SrSi2O2N2 exhibits a band gap of around 5.88 eV.

SrPt2As2 is metallic, so its band gap is 0 eV.

The accepted value for the band gap of SrTaO2N is 2.1 eV.

For SrEr2S4, the band gap is 3.54 eV.